Reported measurements

When WC (1s, carbide phase in WC-10Co-4Cr coating, for C) is measured, the core-level binding energy is 283 eV.

Researchers measured RuBr3 (3d5/2, for Ru) and found that its core-level binding energy is 280.4 eV.

Researchers measured Ce (3d5/2, main peak, for Ce) and found that its core-level binding energy is 883.8 eV.

When MoS2 (monolayer, Sm 3d5/2, Sm dopant at about 1.1 at%, for Sm) is measured, the core-level binding energy is 1083.6 eV.

Researchers measured CuS (S 2p, C 1s = 285 eV reference, for S) and found that its core-level binding energy is 162.1 eV.

When Cs (N4, for Cs) is measured, the core-level binding energy is 79 eV.

Researchers measured LaCrO3 (1s, C 1s at 284.8 eV, for O) and found that its core-level binding energy is 529.3 eV.

When Mo2O5 (3d5/2, for Mo) is measured, the core-level binding energy is 231.7 eV.

Researchers measured S (2p, for S) and found that its core-level binding energy is 163.8 eV.

When Ti (3p, for Ti) is measured, the core-level binding energy is 32.5 eV.

Researchers measured Ni (2s, for Ni) and found that its core-level binding energy is 1008.4 eV.

Researchers measured LaAsO4 (3d5/2, for La) and found that its core-level binding energy is 838.1 eV.